## K3H(SO4)2 (at 589 nm, least principal value)
Experimental results
refractive index: 1.479

## KCl (Fm-3m, at 615 nm, sylvite)
Experimental results
refractive index: 1.4886

## WO3 (at 500 nm, probably evaporated film)
Experimental results
refractive index: 2

## TiO2 (P42/mnm, at 5500 nm, rutile, in the basal plane)
Experimental results
refractive index: 2.2

## NH4Eu(SeO4)2 (at 589 nm, least principal value)
Experimental results
refractive index: 1.683

## CuFe(SO4)2(OH)(H2O)4 (at 589 nm, guildite, single value)
Experimental results
refractive index: 1.628

## Ta (at 887 nm)
Experimental results
refractive index: 1.04

## ZnGeP2 (n_infinity, electronic long-wavelength limit, along c)
Experimental results
refractive index: 3.158